Experimental results

## Bi0.74Pb0.26Fe0.7Zn0.02Ti0.28O3 (ceramic, perovskite, fine-grained, poled)
Measured results
piezoelectric coefficient d33: 28 pC/N

## K0.8Na0.2NbO3 (orthorhombic, poled along [001]C, multidomain, 298 K)
Measured results
piezoelectric coefficient d33: 104 pC/N

## (K0.48Na0.52NbO3)0.961(BiGaO3)0.004(Bi0.5Na0.5ZrO3)0.035 (ceramic, R-O-T phase coexistence, 298 K)
Measured results
piezoelectric coefficient d33: 312 pC/N

## K0.582Na0.388Li0.03Nb0.8Ta0.2O3 (ceramic, poled, sintered 1120 C 8 h)
Measured results
piezoelectric coefficient d33: 229 pC/N

## Pb(Mg0.3333Nb0.6667)0.7Ti0.3O3 (poled along plate thickness, (100) plate, along [100])
Measured results
piezoelectric coefficient d33: 1700 pC/N

## Pb0.93La0.07(Zr0.65Ti0.35)0.9825O3
Measured results
piezoelectric coefficient d33: 400 pC/N

## Pb(Mg0.3333Nb0.6667)0.65Ti0.35O3 (perovskite, effective coefficient along cut direction, along [001])
Measured results
piezoelectric coefficient d33: 1240 pC/N

## Pb(Zr0.52Ti0.48)O3
Measured results
piezoelectric coefficient d33: 223 pC/N

## CdS (hexagonal 6mm)
Measured results
piezoelectric coefficient d33: 10 pC/N

## BaTiO3 (ceramic, made by oxalate co-precipitation, 298 K)
Measured results
piezoelectric coefficient d33: 260 pC/N

## ZnO (bulk material, 300 K)
Measured results
piezoelectric coefficient d33: 12 pC/N

## Ba0.85Ca0.15Ti0.9Zr0.1O3 (ceramic, poled ceramic)
Measured results
piezoelectric coefficient d33: 423 pC/N

## AlN (P63mc, wurtzite, approximate value)
Measured results
piezoelectric coefficient d33: 5 pC/N

## Ba0.85Ca0.15Zr0.1Ti0.9O3 (ceramic, doped with 0.3 wt% Li2CO3)
Measured results
piezoelectric coefficient d33: 512 pC/N

## PbTiO3 (tetragonal perovskite, 298 K)
Measured results
piezoelectric coefficient d33: 117 pC/N

## Pb(Ti0.48Zr0.52)O3 (ceramic, tetragonal perovskite, poled ceramic)
Measured results
piezoelectric coefficient d33: 223 pC/N

## BaTiO3 (ceramic, poled ceramic)
Measured results
piezoelectric coefficient d33: 120 pC/N

## BaTiO3 (ceramic)
Measured results
piezoelectric coefficient d33: 200 pC/N

## La1.85Ce0.15Ti2O7 (ceramic, perovskite-layered, textured 71%, spark plasma sintered)
Measured results
piezoelectric coefficient d33: 3.9 pC/N

## Pb0.9Ba0.1Zn0.3Nb0.6Ti0.1O3 (ceramic, perovskite, combustion-derived powder, sintered to 94-96% density)
Measured results
piezoelectric coefficient d33: 290 pC/N

## PbNb2O6 (ceramic)
Measured results
piezoelectric coefficient d33: 80 pC/N

## Pr2Ti2O7 (ceramic, perovskite-layered, textured 87%, spark plasma sintered)
Measured results
piezoelectric coefficient d33: 0.5 pC/N

## Na0.25K0.25Bi0.5TiO3 (ceramic, perovskite, 298 K)
Measured results
piezoelectric coefficient d33: 150 pC/N

## Pb0.75Ca0.25TiO3 (ceramic, poled, 298 K)
Measured results
piezoelectric coefficient d33: 28 pC/N